Q: What mean surface energy has been measured for W (solid, extrapolated to melting point, 3680 K)?
A: 2.65 J/m².